Experimental results

Experiments find that ZrMn2 (P63/mmc, MgZn2 type (C14)) has a unit cell of a = 5.019 Å.
Experiments find that PdTe2 (P-3m1, Cd(OH)2 (C6) type) has a unit cell of c = 5.118 Å.
Experiment gives Co (Fm-3m, α, fcc, phase not stable at room temperature, measurement temperature unclear) a unit cell of a = 3.548 Å.
Experiments find that Cu31S16 (djurleite, orthorhombic) has a unit cell of a = 15.71 Å, b = 13.56 Å, c = 26.84 Å.
Experiment gives Bi1.8Ga1.2SbO7 (cubic) a unit cell of a = 10.389 Å.
Experiments find that Np2S3 (orthorhombic) has a unit cell of a = 10.3 Å, b = 10.6 Å.
Experiments find that Cu2ZnGeTe4 (reported as stannite, Cu/Zn disorder likely) has a unit cell of a = 5.999 Å.
Experiment gives K3Nd(SO4)3 (powder, β, structure type 2, monoclinic) a unit cell of a = 9.309 Å, b = 14.9 Å, c = 9.083 Å.